Researchers measured GaAs (deep acceptor, for Cu, 300 K) and found that its defect level above the valence band is 0.15 eV.
When Si (donor, +/0 transition, for interstitial C-interstitial O pair) is measured, the defect level above the valence band is 0.35 eV.